- Ca3Al2(SiO4)3 (Ia-3d, grossular garnet, 1000 K): volume thermal expansion coefficient (experimental) 28.8 10⁻⁶/K
- Mg(OH)2 (brucite, 300 to 650 K): volume thermal expansion coefficient (experimental) 80 10⁻⁶/K